As measured, ZrSe3 (ZrSe3 type, for Se-Se) is found to have a bond length of 2.34 Å.
As measured, BaNiO2 (Cmcm, for Ni-Ni) is found to have a bond length of 2.36 Å.
As measured, As (for As-As, 298 K) is found to have a bond length of 2.49 Å.
As measured, KPt(NH3)Cl3(H2O) (Cl cis to N, for Pt-Cl) is found to have a bond length of 2.315 Å.
As measured, Ni23Ge77 (amorphous, for Ge-Ge, 298 K) is found to have a bond length of 2.44 Å.
As measured, Sc2O3 (Mn2O3 type, for Sc-O) is found to have a bond length of 2.1 Å.
As measured, NbO2 (I41/a, low-temperature tetragonal (distorted rutile), Nb(2)-O(3), for Nb-O) is found to have a bond length of 1.93 Å.
TiSe2 (CdI2 type, for Ti-Se) was studied experimentally, and its bond length equals 2.52 Å.
As measured, Ca2MnO4 (I41/acd, K2NiF4 type, shorter 4 of 6 bonds, for Mn-O) is found to have a bond length of 1.86 Å.
BeP2 (for Be-P) was studied experimentally, and its bond length equals 2.18 Å.
NH4Cl (Fm-3m, rock-salt, distance between ion centres, for NH4-Cl) was studied experimentally, and its bond length equals 3.27 Å.
As measured, Al2Si4O10(OH)2 (pyrophyllite, mean of tetrahedron, site Si1, for Si-O) is found to have a bond length of 1.617 Å.
As measured, PaOCl2 (Pbam, shortest of several Pa-O distances, Pa(1)-O(1), for Pa-O) is found to have a bond length of 2.191 Å.
As measured, As2Se3 (amorphous, for As-Se) is found to have a bond length of 2.43 Å.
NaCl (Fm-3m, NaCl type, for Na-Cl) was studied experimentally, and its bond length equals 2.79 Å.
As measured, Y3Al5O12 (Ia-3d, garnet, tetrahedral Al site, for Al-O) is found to have a bond length of 1.761 Å.
YPtSb (F-43m, MgAgAs type, for Y-Pt) was studied experimentally, and its bond length equals 2.831 Å.
Cu12Sb4S13 (I-43m, tetrahedrite, Cu(2)-S(1), for Cu-S) was studied experimentally, and its bond length equals 2.23 Å.
(NH4)2MnF5 (equatorial, Jahn-Teller elongated octahedron, for Mn-F) was studied experimentally, and its bond length equals 1.85 Å.
NaNH4SeO4(H2O)2 (II, Na(I)-O12', for Na-O, 148 K) was studied experimentally, and its bond length equals 2.46 Å.
Cl2 (solid, for Cl-Cl) was studied experimentally, and its bond length equals 1.98 Å.
As measured, Bi2Mo3O12 (powder, ordered defect scheelite, Mo(3)-O(11) bond, for Mo-O) is found to have a bond length of 1.63 Å.
As measured, Po (α, cubic, for Po-Po, 283 K) is found to have a bond length of 3.345 Å.
As measured, Na4Li5(BO3)3 (C2/c, for B-O) is found to have a bond length of 1.37 Å.